SiC (primarily alpha) by measurement -> Poisson's ratio 0.2
Al (wrought/cast) by measurement -> Poisson's ratio 0.34